formula	unit cell (measured)
Sr12Al14O33 (I-43d, cubic)	a = 12.325 Å
TlTl(CrO4)2 (Pnma setting, mixed-valence Tl(I)Tl(III))	a = 14.668 Å, b = 5.718 Å, c = 8.639 Å
Rb2FeF4 (tetragonal)	a = 4.176 Å
Ge2Bi2Te5 (cubic, metastable phase, 87 K)	a = 6.093 Å
K3B3O4(OH)4(H2O)2	a = 7.81 Å, b = 13.71 Å, c = 8.8 Å
VOCl2 (orthorhombic)	a = 3.842 Å, b = 11.761 Å, c = 3.383 Å
BaTiO3 (tetragonal, at the cubic-tetragonal transition temperature)	a = 4.005 Å, c = 4.021 Å
NdMg2H7 (P41212, powder)	a = 6.292 Å, c = 9.422 Å
RbCa2NaNb4O13 (powder, tetragonal cell, 298 K)	a = 3.869 Å, c = 18.859 Å
BeAl2Fe2(PO4)2(OH)6 (lefontite, orthorhombic)	a = 7.009 Å, b = 10.508 Å, c = 13.118 Å
NH4ZnF3 (Pm-3m, cubic perovskite)	a = 4.116 Å
BaAl2O4 (P6322)	c = 8.794 Å
Al2O3 (R-3c, corundum)	a = 4.751 Å, c = 12.97 Å
Ti (P63/mmc, hcp, 298 K)	a = 2.959 Å
HgBa2Ca2Cu3O8 (P4/mmm, tetragonal, oxygen content 8+delta)	a = 3.853 Å, c = 15.818 Å
Cs1.75Pt(CN)4(H2O)1.5 (monoclinic)	a = 18.35 Å, b = 5.76 Å, c = 19.91 Å
Mn0.5NbS2 (hexagonal)	c = 12.71 Å
Ba2YBiO6 (perovskite-type)	a = 8.549 Å
Fe(NH3)6(ClO4)2 (Fm-3m, K2PtCl6 type)	a = 11.52 Å
(Hg0.6Tl0.4)2Ba2Ca3Cu4O12 (I4/mmm)	a = 3.845 Å, c = 42.06 Å
Cs2NaErCl6 (Fm-3m, elpasolite (cubic K2NaAlF6 type))	a = 10.704 Å
Bi1.6Pb0.4Sr2Ca2Cu3O10 (ceramic, Bi-2223, orthorhombic, nominal composition; sample also contains Bi-2212)	a = 5.383 Å, b = 5.42 Å, c = 37.135 Å
Hf2TlC (P63/mmc, Cr2AlC type (H-phase))	a = 3.32 Å, c = 14.63 Å
CaThF6 (D0_6)	a = 4.04 Å, c = 7.19 Å
CoGe2 (face-centered orthorhombic)	a = 5.681 Å, b = 5.681 Å, c = 10.811 Å
Cu3SbS4 (I-42m, famatinite)	a = 5.38 Å, c = 10.76 Å
Fe8Si2C3 (triclinic)	a = 6.347 Å, b = 6.414 Å, c = 9.72 Å
UO2(OH)2 (β, 298 K)	a = 5.635 Å, b = 6.285 Å, c = 9.919 Å
Ta5Si3 (P63/mcm, hexagonal)	a = 7.474 Å, c = 5.225 Å
Ca9PbCl2(PO4)6 (P63/m, H5_7 type)	a = 9.66 Å, c = 6.88 Å
PrB6 (Pm-3m, CaB6 type)	a = 4.135 Å
K2Ni2(SO4)3 (P213, langbeinite)	a = 9.838 Å